Values from experiment

composition, source, mean surface energy [J/m²]
"W (in vacuum, 2030 K)", measured, 2.9
"Au (reported as surface stress, near melting point, 1293 K)", measured, 1.4
Pt (crystal-vapor), measured, 3
"Au (Fm-3m, fcc, 1223 to 1273 K)", measured, 1.4
WC (1423 K), measured, 2.8
W (crystal-vapour), measured, 2.9
Fe (fcc), measured, 2.2
Fe, measured, 2.3
"Ta (Im-3m, bcc)", measured, 2.8
Zn, measured, 0.8
Cu (1323 K), measured, 1.7
"MgO (powder, surface enthalpy, not free energy, 298 K)", measured, 1
"Ag (solid-vapour, near melting point)", measured, 1.1
"H2O (ice, ice/air interface)", measured, 0.11
"Fe (at high temperature, in vacuum or inert gas)", measured, 1.9
"W (bcc, best value, extrapolated to 0 K, 0 K)", measured, 3.1
"MgO (in vacuum or inert gas, 298 K)", measured, 1
SiO2 (silica), measured, 0.31
Cr (1823 K), measured, 2.4
Ag (at melting point), measured, 1.1
H2O (ice), measured, 0.11
"Fe (Fm-3m, γ, 1648 K)", measured, 2.1
Pt (at melting point), measured, 2.3
"Au (solid-vapor, at the melting point)", measured, 1.4